Reported measurements

| compound | refractive index, experimental |
|---|---|
| Al2O3 (film, at 400 nm, depends on deposition conditions) | 1.62 |
| MgSO4(KCl)(H2O)3 (at 589 nm, kainite, single value) | 1.51 |